Experiment gives MgO (film, 1s, for O) a core-level binding energy of 531.01 eV.
Experiments find that BaSO4 (5p, for Ba) has a core-level binding energy of 15 eV.
Experiments find that Nd (3p3/2, for Nd) has a core-level binding energy of 1298 eV.
Experiments find that Pt (4p3/2, for Pt) has a core-level binding energy of 519.2 eV.
Experiment gives BiOCl (powder, 4f7/2, 2% Dy-doped, etched, for Bi) a core-level binding energy of 159.09 eV.
Experiments find that SrTiO3 (powder, 1s, lattice oxygen, approximate, for O) has a core-level binding energy of 529.5 eV.
Experiment gives Au (4f7/2, standard gold sample, for Au) a core-level binding energy of 83.96 eV.
Experiment gives I (3s (M1), for I) a core-level binding energy of 1072 eV.
Experiment gives HfO2 (film, 4f7/2, calibrated with C 1s, film labelled HfOx, fully oxidized, for Hf) a core-level binding energy of 17.1 eV.
Experiment gives In2O3 (film, Sn 3d5/2, Sn4+ component, Sn-doped In2O3 film, for Sn) a core-level binding energy of 487.1 eV.
Experiments find that Zn (3d, for Zn) has a core-level binding energy of 10.1 eV.
Experiment gives Dy (3p1/2, for Dy) a core-level binding energy of 1842 eV.
Experiment gives Fe16N2 (film, α'', 1s, fitted component in mixed α'/α'' film, for N) a core-level binding energy of 397.2 eV.
Experiments find that TiO2 (2p3/2, oxide grown on metal, for Ti) has a core-level binding energy of 459.1 eV.
Experiments find that Fe (Fe 2p, metallic component under corrosion layer on steel, for Fe) has a core-level binding energy of 706.8 eV.
Experiments find that TiO2 (film, Ti 2p3/2, surface oxide on Ti-Nb-Zr-Ta alloy, for Ti) has a core-level binding energy of 458.4 eV.